Measured properties

Experiment gives Al (cubic, 298 K) an elastic constant C11 of 108 GPa.
Experiments find that Pb3MgNb2O9 (298 K) has an elastic constant C11 of 167 GPa.
Experiments find that Ge (300 K) has an elastic constant C11 of 126 GPa.
Experiments find that Na (298 K) has an elastic constant C11 of 7.59 GPa.